According to lab measurements, SiO2 (amorphous, film, implanted P, N2 anneal, mobile fraction only (about 20% of P), for P, 1373 K) has a diffusion coefficient of 5e-15 cm²/s.
In the laboratory, Ag (for Ag, 673 K) shows a diffusion coefficient of 2.7e-15 cm²/s.
According to lab measurements, LiNi0.5Mn1.5O4 (powder, spinel, apparent, composite battery electrode, at Ni2+/Ni3+ redox peak (partly delithiated), for Li) has a diffusion coefficient of 1.14e-10 cm²/s.
According to lab measurements, CdSe (minimum Cd pressure, for Se, 1273 K) has a diffusion coefficient of 1.9e-09 cm²/s.
In the laboratory, Ag (for Sb, 1033 K) shows a diffusion coefficient of 1.4e-09 cm²/s.
In the laboratory, GaAs (Si-doped, n-type, 3e18 cm-3 electrons as grown, for Ga, 1009 K) shows a diffusion coefficient of 1.45e-16 cm²/s.
According to lab measurements, CdTe (for Li, 573 K) has a diffusion coefficient of 1.5e-10 cm²/s.
According to lab measurements, SiO2 (amorphous, Ilmenau fused quartz, volume diffusion, for Na, 1573 K) has a diffusion coefficient of 2.42e-05 cm²/s.
According to lab measurements, Cu0.948Zn0.052 (α, partial (intrinsic) coefficient from interdiffusion with markers, for Zn, 1128 K) has a diffusion coefficient of 1.2e-09 cm²/s.
In the laboratory, Cu0.74Zn0.26 (alpha brass, chemical interdiffusion, for Zn, 1023 K) shows a diffusion coefficient of 6.1e-09 cm²/s.
According to lab measurements, Al0.43Ni0.085Fe0.485 (bcc, main ternary interdiffusion coefficient, Fe solvent-fixed frame, for Al, 1277 K) has a diffusion coefficient of 1.64e-10 cm²/s.
According to lab measurements, SiC (effective, fast branch, for Be, 2573 K) has a diffusion coefficient of 1e-07 cm²/s.
According to lab measurements, CoCrFeMn0.5Ni (fcc, for Ni, 1173 K) has a diffusion coefficient of 1.43e-13 cm²/s.
According to lab measurements, Mg (P63/mmc, hcp, for Mg, 900 K) has a diffusion coefficient of 2.1e-08 cm²/s.
In the laboratory, Ag (16.6 at% Zn, for Zn, 1123 K) shows a diffusion coefficient of 2.3e-08 cm²/s.
According to lab measurements, La0.80Sr0.20MnO3 (tracer D*, 1 atm O2, for O, 1173 K) has a diffusion coefficient of 1.6e-13 cm²/s.